{"formula": "TiN (osbornite, 298.15 K)", "source": "measured", "formation enthalpy [kJ/mol]": -338}
{"formula": "FeSO4 (298 K)", "source": "measured", "formation enthalpy [kJ/mol]": -932}